[experimental] Pb0.975K0.025Te0.70Se0.25S0.05 (7.7e+19 carriers per cm³, p-type, K-doped, 298 K): Seebeck coefficient = 41.106 μV/K
[experimental] BiCuSeO (3.4e+17 carriers per cm³, undoped, p-type, 873 K): Seebeck coefficient = 400 μV/K
[experimental] Sb (rhombohedral, along c, 500 K): Seebeck coefficient = 28 μV/K
[experimental] Mn (500 K): Seebeck coefficient = -8.4 μV/K
[experimental] Tl2Ba2Ca0.8Y0.2Cu1.96Co0.04O8 (ceramic, Tl-2212, nominal cations, 300 K): Seebeck coefficient = 23 μV/K
[experimental] Nb (150 K): Seebeck coefficient = 1.42 μV/K
[experimental] CoSbS (6.9e+19 carriers per cm³, 2 at% Ni added, n-type, 298 K): Seebeck coefficient = -213 μV/K
[experimental] Ni (older Pb reference scale, 300 K): Seebeck coefficient = -19.52 μV/K
[experimental] Fe (800 K): Seebeck coefficient = -5 μV/K
[experimental] Bi2Sr2CuO6 (strongly overdoped, 298 K): Seebeck coefficient = -12.5 μV/K
[experimental] Ge (1e+14 carriers per cm³, n-type, As-doped, 200 K): Seebeck coefficient = -1200 μV/K
[experimental] Hf5Si4 (Zr5Si4 type, 303 K): Seebeck coefficient = 22 μV/K